Mg2Ge has a forbidden gap of 0.54 eV. The valence and conduction bands of ZnGeAs2 are separated by 1.15 eV.